Experimental results

As measured, (NH4)2Ca(SO4)2(H2O) (at 589 nm, koktaite, greatest principal value) is found to have a refractive index of 1.529. K2CrO4 (red light, least principal value) was studied experimentally, and its refractive index equals 1.6873. As measured, SiC (at 589 nm, in the basal plane) is found to have a refractive index of 2.65. As measured, Al2O3 (R-3c, at 590 nm, corundum, ruby (Cr-doped), along c) is found to have a refractive index of 1.762. Cs2CoCl4 (least principal value) was studied experimentally, and its refractive index equals 1.575. As measured, PbCrO4 (at 671 nm, crocoite, least principal value) is found to have a refractive index of 2.31. As measured, Ba0.77Ca0.23TiO3 (at 514 nm, in the basal plane, 298 K) is found to have a refractive index of 2.47. As measured, CdSe (at 1529.5 nm, along c, 298 K) is found to have a refractive index of 2.5059. MgO (film, at 1550 nm) was studied experimentally, and its refractive index equals 1.71. As measured, RbCl (extrapolated to infinite wavelength) is found to have a refractive index of 1.472. KH2PO4 (at 213.856 nm, tetragonal, along c) was studied experimentally, and its refractive index equals 1.5461. As measured, Na2SrBa2Al4F20 (at 589 nm, bøgvadite, middle principal value) is found to have a refractive index of 1.436. Al2O3 (at 74 nm) was studied experimentally, and its refractive index equals 0.8. CaC2 (at 589 nm, tetragonal form) was studied experimentally, and its refractive index equals 1.75. As measured, PbMoO4 (mean index) is found to have a refractive index of 2.3. FeCr2O4 (chromite) was studied experimentally, and its refractive index equals 2.0965. KNbO3 (at 633 nm, ferroelectric mm2 phase, along b) was studied experimentally, and its refractive index equals 2.329. As measured, Na2B5O8(OH)(H2O)2 (Pna21, at 589 nm, nasinite, middle principal value) is found to have a refractive index of 1.512. As measured, ZnCO3 (R-3c, at 589 nm, smithsonite, relative to air, along c) is found to have a refractive index of 1.6177. CaCO3 (Pnma, at 589 nm, aragonite, mean over directions) was studied experimentally, and its refractive index equals 1.632. TiO2 (P42/mnm, at 589 nm, rutile, birefringent crystal) was studied experimentally, and its refractive index equals 2.73. As measured, Ag ((111) face, at 632.8 nm) is found to have a refractive index of 0.126. BaSO4 (Pnma, at 687 nm, baryte, middle principal value, 291 K) was studied experimentally, and its refractive index equals 1.6337. CuCa(OH)(AsO4) (at 589 nm, higginsite, least principal value) was studied experimentally, and its refractive index equals 1.8. PbCO3 (Pnma, at 578.2 nm, cerussite, least principal value) was studied experimentally, and its refractive index equals 1.8026. K2CrO4 (Pnma, at 589 nm, tarapacaite, least principal value) was studied experimentally, and its refractive index equals 1.687. ZrSiO4 (zircon, in the basal plane) was studied experimentally, and its refractive index equals 1.961. BaCa2(CO3)2F2 (at 589 nm, middle principal value) was studied experimentally, and its refractive index equals 1.612. As measured, Sc2O3 (film, nominal value for optical coatings) is found to have a refractive index of 1.89. As measured, C2H17O5(Si46O92) (at 589 nm, melanophlogite) is found to have a refractive index of 1.425. As measured, K2SO4 (at 589 nm, least principal value) is found to have a refractive index of 1.4934. As measured, CdTe (at 10000 nm) is found to have a refractive index of 2.6.